According to lab measurements, TiC (Fm-3m, B1 (NaCl), MC_x) has a linear thermal expansion coefficient of 7.4 10⁻⁶/K. In the laboratory, Pt (85 K) shows a linear thermal expansion coefficient of 6.09 10⁻⁶/K. In the laboratory, TiO2 (rutile, in the basal plane, 293 K) shows a linear thermal expansion coefficient of 7.1 10⁻⁶/K. In the laboratory, U (alpha, along c, 273 to 923 K) shows a linear thermal expansion coefficient of 32.9 10⁻⁶/K. According to lab measurements, Er2(MoO4)3 (orthorhombic Sc2(WO4)3 type, along a, 298 to 1073 K) has a linear thermal expansion coefficient of -10.84 10⁻⁶/K. In the laboratory, C (graphite, in the basal plane, 300 K) shows a linear thermal expansion coefficient of -1.22 10⁻⁶/K. In the laboratory, Fe2O3 (hematite, in the basal plane, 298 K) shows a linear thermal expansion coefficient of 11.7 10⁻⁶/K. In the laboratory, SiO2 (quartz, along c, 273 K) shows a linear thermal expansion coefficient of 6.99 10⁻⁶/K. In the laboratory, Zn (hexagonal, along c, 298 to 373 K) shows a linear thermal expansion coefficient of 60 10⁻⁶/K. In the laboratory, Bi (polycrystal, cast, 293 to 373 K) shows a linear thermal expansion coefficient of 13.2 10⁻⁶/K. According to lab measurements, Mg2Al4Si5O18 (cordierite, mean, within about 25-1000 C) has a linear thermal expansion coefficient of 2.6 10⁻⁶/K. According to lab measurements, Mo (bcc, 293 to 1773 K) has a linear thermal expansion coefficient of 6.7 10⁻⁶/K. According to lab measurements, Mn3Cu0.53Ge0.47N (antiperovskite, negative expansion range near room temperature) has a linear thermal expansion coefficient of -16 10⁻⁶/K. According to lab measurements, SiC (α (6H)) has a linear thermal expansion coefficient of 4.2 10⁻⁶/K. According to lab measurements, Cu (stranded conductor wire, commercial-purity metal) has a linear thermal expansion coefficient of 17 10⁻⁶/K. According to lab measurements, TiNi has a linear thermal expansion coefficient of 10.4 10⁻⁶/K.